[measured] SiO2 (quartz, Y cut, thickness shear): piezoelectric coefficient d26 = 4.4 pC/N